Values from experiment

Q: What elastic constant C15 has been measured for Ca0.591Na0.409Mg0.591Al0.409Si2O6 (omphacite, hydrous, about 710 ppm water)?
A: 8 GPa.

Task: give the experimental result for CaSO4(H2O)2 (gypsum, 298 K).
Answer: elastic constant C15 -11 GPa